Experimental results

Pb2Cu5(UO2)2(SeO3)6(OH)6(H2O)2 (demesmaekerite, calculated from X-ray cell) was studied experimentally, and its density equals 5.5 g/cm³.
As measured, Pb13CuSb7S24 (Pmn21, directly measured on mineral) is found to have a density of 6.4 g/cm³.
Zn2(AsO4)(OH) (P-1, paradamite, calculated from X-ray cell) was studied experimentally, and its density equals 4.6 g/cm³.
PaF4 (298 K) was studied experimentally, and its density equals 6.4 g/cm³.